In the laboratory, Cu2O (1s, for O) shows a core-level binding energy of 530.4 eV.

According to lab measurements, BiOCl0.5Br0.5 (powder, 2p, higher-energy peak of doublet, nanosheets, for Cl) has a core-level binding energy of 199.7 eV.

In the laboratory, FePO4 (P 2p, C 1s reference 285 eV, for P) shows a core-level binding energy of 134 eV.

In the laboratory, La0.65Pb0.35MnO3 (Pm-3m, film, cubic perovskite, 1s, lattice oxide peak, for O) shows a core-level binding energy of 529.4 eV.

In the laboratory, PtO2 (4f7/2, for Pt) shows a core-level binding energy of 75 eV.

According to lab measurements, Pr (4d, for Pr) has a core-level binding energy of 114 eV.

In the laboratory, YBa2Cu3O7 (1s, O in CuO2 planes, fitted component, for O) shows a core-level binding energy of 528.1 eV.

In the laboratory, Li2CO3 (O 1s, for O) shows a core-level binding energy of 532.2 eV.

In the laboratory, KCl (3s, for Cl) shows a core-level binding energy of 15.9 eV.

According to lab measurements, W (5p1/2, for W) has a core-level binding energy of 45 eV.

In the laboratory, Ag2SO4 (3d5/2, for Ag) shows a core-level binding energy of 368.6 eV.

In the laboratory, Sb2S5 (3d5/2, for Sb) shows a core-level binding energy of 529.3 eV.

In the laboratory, In (4p, unsplit, for In) shows a core-level binding energy of 77 eV.

According to lab measurements, BN (1s, for N) has a core-level binding energy of 398.1 eV.

According to lab measurements, SiO2 (amorphous, film, Si 2p, native oxide about 1 nm thick on Si wafer, approximate, for Si) has a core-level binding energy of 103.2 eV.

According to lab measurements, Te (film, Te 3d, higher-energy peak of doublet, unannealed Te/Sb2Te3 film, for Te) has a core-level binding energy of 583.4 eV.

In the laboratory, LiMn2O4 (Fd-3m, powder, cubic spinel, Mn 2p3/2, Mn4+ component from peak fitting, for Mn) shows a core-level binding energy of 643.76 eV.

In the laboratory, Ni (film, 2p1/2, brush-plated, for Ni) shows a core-level binding energy of 869.14 eV.

In the laboratory, Cr (3p, average of unresolved doublet, for Cr) shows a core-level binding energy of 43 eV.

In the laboratory, S (2p1/2, C 1s at 284.5 eV, for S) shows a core-level binding energy of 165.2 eV.

In the laboratory, Cu2O (film, 2p3/2, surface layer on Cu, for Cu) shows a core-level binding energy of 932.7 eV.

According to lab measurements, KCa2Nb3O10 (powder, 2p3/2, C 1s reference at 285 eV, for Ca) has a core-level binding energy of 346.4 eV.

According to lab measurements, B2O3 (B 1s, C 1s = 284.6 eV, in Ti+BN heated at 1400 °C, for B) has a core-level binding energy of 193.1 eV.

In the laboratory, Bi2WO6 (powder, orthorhombic, 1s, lattice oxygen, calcined powder containing biomass carbon, for O) shows a core-level binding energy of 529.69 eV.